## Pr0.15Sr0.85MnO3 (I4/mcm, ceramic, tetragonal perovskite, C-type)
Experimental results
magnetic order: antiferromagnetic

## LaSrFeO4 (K2NiF4 type)
Experimental results
magnetic order: antiferromagnetic